Reported measurements

Experiment gives NaNO3 (291 K) a heat capacity of 92.5 J/(mol K).
Experiments find that Si (mean over range, 291 to 373 K) has a heat capacity of 21.2 J/(mol K).
Experiment gives Au (standard conditions) a heat capacity of 25.5 J/(mol K).
Experiment gives W (single value tabulated for 0-1000 C) a heat capacity of 23.9 J/(mol K).
Experiments find that Si (listed as c_v, 293 K) has a heat capacity of 19.7 J/(mol K).
Experiments find that Ti (P63/mmc, hcp) has a heat capacity of 25.2 J/(mol K).
Experiments find that Ru (P63/mmc, hcp, at 0 or 20 C, source inconsistent) has a heat capacity of 24.1 J/(mol K).
Experiments find that Er (P63/mmc, hcp, 293 K) has a heat capacity of 28 J/(mol K).
Experiment gives NaI (273 K) a heat capacity of 52.4 J/(mol K).
Experiment gives Zr (P63/mmc, alpha, hcp, 298 K) a heat capacity of 25.2 J/(mol K).
Experiments find that Pb (298 K) has a heat capacity of 26.84 J/(mol K).
Experiments find that H2O (ice, 273 K) has a heat capacity of 36.9 J/(mol K).
Experiments find that NbB2 (hexagonal) has a heat capacity of 48 J/(mol K).
Experiments find that CaUO4 (R-3m, rhombohedral, 300 K) has a heat capacity of 123.9 J/(mol K).
Experiments find that MgCl2 (R-3m, chloromagnesite, 298 K) has a heat capacity of 71.38 J/(mol K).
Experiments find that GaAs (cubic, 300 K) has a heat capacity of 47.2 J/(mol K).
Experiment gives ZrCl2 (298.15 K) a heat capacity of 73.6 J/(mol K).
Experiment gives Ho (hexagonal) a heat capacity of 26.9 J/(mol K).
Experiments find that Er (hcp, 298 K) has a heat capacity of 28 J/(mol K).
Experiments find that PbO (litharge) has a heat capacity of 46 J/(mol K).
Experiments find that InP has a heat capacity of 45.8 J/(mol K).
Experiments find that As2Se3 (amorphous) has a heat capacity of 121.6 J/(mol K).
Experiment gives KNO3 (298 K) a heat capacity of 96.3 J/(mol K).
Experiment gives AgNO3 (323 K) a heat capacity of 104 J/(mol K).